In the laboratory, Cr2S3 (rhombic) shows a Curie temperature of 120 K.
According to lab measurements, GdFe10.5Ti1.5 (I4/mmm, polycrystal, ThMn12 type, melt-spun ribbon, nominal composition) has a Curie temperature of 600 K.
In the laboratory, YCo5 shows a Curie temperature of 995 K.
According to lab measurements, Mn46Ti2Ni42Sn10 (Fm-3m, polycrystal, L2_1 austenite, austenitic phase, in 1 kOe field) has a Curie temperature of 260 K.